Experimental results

- Cd (given as specific gravity): density (lab-measured) 8.6 g/cm³
- Al2O3 (corundum): density (lab-measured) 3.976 g/cm³
- CuHgSeCl (orthorhombic): density (lab-measured) 6.71 g/cm³
- LiIO3 (hexagonal, X-ray density, 298 K): density (lab-measured) 4.49 g/cm³
- KBr (298 K): density (lab-measured) 2.744 g/cm³
- CaAl2Si2O8 (anorthite, given as specific gravity): density (lab-measured) 2.76 g/cm³
- Cs2Pd3S4 (C2/m): density (lab-measured) 4.93 g/cm³
- BaTiSi3O9 (P-6c2, benitoite): density (lab-measured) 3.67 g/cm³
- Y4Si3S12 (trigonal): density (lab-measured) 3.5 g/cm³
- Na6(SO4)2FCl (Fm-3m, sulphohalite, calculated from X-ray cell): density (lab-measured) 2.503 g/cm³
- Ag2S (argentite or acanthite, polymorph not distinguished): density (lab-measured) 7.1 g/cm³
- Ho (hexagonal, 298 K): density (lab-measured) 8.781 g/cm³
- Mn2SiO4: density (lab-measured) 4.05 g/cm³
- MnTi4(PO4)6 (R-3, calculated from X-ray cell): density (lab-measured) 3.083 g/cm³
- U (beta, calculated from X-ray cell, 993 K): density (lab-measured) 18.11 g/cm³
- NbSi2 (P6222, CrSi2 type): density (lab-measured) 5.652 g/cm³
- Ca5Si6O16(OH)2 (P21/c, 9 Å tobermorite (riversideite), MDO2, monoclinic, c-unique monoclinic cell, gamma 123.5 deg): density (lab-measured) 2.861 g/cm³
- Ag: density (lab-measured) 10.55 g/cm³
- TeO2 (paratellurite, calculated from X-ray cell): density (lab-measured) 6.017 g/cm³
- HfSm2S5 (Pnma, orthorhombic): density (lab-measured) 6.45 g/cm³
- MgNH4PO4(H2O)6 (struvite, calculated from unit cell): density (lab-measured) 1.706 g/cm³
- NaSb5O8 (P-1): density (lab-measured) 5.36 g/cm³
- CsAl(SeO4)2(H2O)12 (alum): density (lab-measured) 2.232 g/cm³
- Rb2S5 (288 K): density (lab-measured) 2.628 g/cm³
- K2WO4(H2O)2 (monoclinic): density (lab-measured) 3.113 g/cm³
- I2O5 (P21/c, X-ray density): density (lab-measured) 5.09 g/cm³
- PbO (β): density (lab-measured) 9.6 g/cm³
- BaF2(HF)4.5: density (lab-measured) 2.947 g/cm³
- HgBr2: density (lab-measured) 6.053 g/cm³
- Tl (listed as specific gravity): density (lab-measured) 11.85 g/cm³
- Mg(NO3)2(H2O)6 (298 K): density (lab-measured) 1.64 g/cm³
- Be2SiO4 (R-3, phenakite, specific gravity): density (lab-measured) 2.96 g/cm³